Values from experiment

formula	electron mobility (experimental) [cm²/(V s)]
Hg0.79Cd0.21Te (film, 2.5e+14 carriers per cm³, n-type MBE layer, bulk electrons separated from interface electrons, Hall, 70 K)	152000
ZnO (film, 1.2e+18 carriers per cm³, spin-coated sol-gel film, annealed in H2/N2 then Zn at 400 C, Hall, 300 K)	29
CuInTe2 (I-42d, chalcopyrite, n-type)	200
ZnO (P63mc, film, wurtzite, n-type, undoped, as-grown by MOCVD at 450 C)	21